Values from experiment

Task: give the experimental result for Mg (hexagonal, adiabatic, 298 K).
Answer: elastic constant C11 59.43 GPa

Q: What elastic constant C11 has been measured for Al (adiabatic, 83 K)?
A: 114.25 GPa.